KBF4 (Pnma, at 589 nm, orthorhombic, least principal value) | experimental | refractive index 1.3239
MnWO4 (at 589 nm, least principal value) | experimental | refractive index 2.15
HgGa2S4 (at 600.9 nm, in the basal plane, 298 K) | experimental | refractive index 2.6112
CsHo(SO4)2(H2O)4 (P21/c, at 435 nm, least principal value) | experimental | refractive index 1.542
GaAs (F-43m, zincblende) | experimental | refractive index 3.6
GaAs (at 495.9 nm) | experimental | refractive index 4.333
PuF3 (at 589 nm, in the basal plane) | experimental | refractive index 1.684
Pb5Fe2(VO4)2O4 (at 589 nm, heyite, greatest principal value) | experimental | refractive index 2.266
Al2O3 (R-3c, at 589.29 nm, sapphire, 298 K) | experimental | refractive index 1.768
SrCO3 (Pnma, at 589 nm, strontianite, aragonite type, vibration along c, least principal value) | experimental | refractive index 1.516
CdS (at 1400 nm, along c, 298 K) | experimental | refractive index 2.321
CaMg0.8Fe0.2(CO3)2 (at 589 nm, parankerite, in the basal plane) | experimental | refractive index 1.698
BaSO4 (at 589 nm, middle principal value) | experimental | refractive index 1.6373
Ca4Al8Si16O48(H2O)14 (at 589 nm, leonhardite, partly dehydrated laumontite, greatest principal value) | experimental | refractive index 1.517
Lu3Al5O12 (Ia-3d, at 1064 nm, garnet) | experimental | refractive index 1.82
K2UO2(SO4)2(H2O)2 (Pnma, greatest principal value) | experimental | refractive index 1.575
FeO(OH) (at 671 nm, goethite, greatest principal value) | experimental | refractive index 2.35
Ce(SO4)2 (Pbca, at 589 nm, greatest principal value) | experimental | refractive index 1.93
SiO2 (amorphous, film, thermal oxide, thicker than 10 nm) | experimental | refractive index 1.46
MnSe (at 589 nm) | experimental | refractive index 3.12
Ca3PbZn4(SiO4)4 (P21/m, at 589 nm, esperite, middle principal value) | experimental | refractive index 1.77
CaAl2Si4O12(H2O)4 (laumontite, single listed index) | experimental | refractive index 1.524
Lu2SiO5 (scintillator) | experimental | refractive index 1.82
NaCaB5O9(H2O)8 (P-1, at 589 nm, ulexite, least principal value) | experimental | refractive index 1.493
BaSO4 | experimental | refractive index 1.6
Na2Ca(PO4)F (P1, at 589 nm, nacaphite, greatest principal value) | experimental | refractive index 1.52
CaMg(CO3)2 (at 535 nm, dolomite, natural crystal, along c) | experimental | refractive index 1.5115
CaSO4(H2O)2 (at 486 nm, gypsum, least principal value, 378 K) | experimental | refractive index 1.5239
BaAl2Si3O10(H2O)4 (P21212, at 589 nm, edingtonite, orthorhombic, natural mineral, Böhlet Mine, greatest principal value) | experimental | refractive index 1.557
(UO2)3(AsO4)2(H2O)12 (at 589 nm, troegerite) | experimental | refractive index 1.612
PbTe (at 633 nm) | experimental | refractive index 6.3
TiO2 (P42/mnm, film, at 500 nm, rutile, epitaxial film) | experimental | refractive index 2.84